InP ((111) face, p-type, In-terminated A-face, after bromine/methanol etching) by measurement -> electron affinity 3.6 eV
SnO (film, printed film about 4 nm thick) by measurement -> electron affinity 3.8 eV
MgO by measurement -> electron affinity 0.85 eV
AlSb (F-43m, zincblende, 300 K) by measurement -> electron affinity 3.6 eV
AlSb (cubic) by measurement -> electron affinity 3.6 eV
AlN (film, air-exposed epitaxial film, unchanged after sputter and anneal; assumes 6.3 eV gap) by measurement -> electron affinity 3.2 eV
InN (approximate value) by measurement -> electron affinity 5.8 eV
Si3N4 (amorphous) by measurement -> electron affinity 2.1 eV
Ge (approximate, untreated surface before BaO adsorption) by measurement -> electron affinity 4.2 eV
ZnS by measurement -> electron affinity 4 eV
GaSb by measurement -> electron affinity 4.1 eV
Cs2O (layer in Ag-O-Cs photocathode) by measurement -> electron affinity 0.6 eV
ZnSe (cubic) by measurement -> electron affinity 4.1 eV
C ((100) face, diamond, N-doped, hydrogen-terminated, 673 K) by measurement -> electron affinity -0.2 eV
InAs ((100) face, MBE-grown surface) by measurement -> electron affinity 5 eV
SiO2 (amorphous, approximate, 300 K) by measurement -> electron affinity 0.9 eV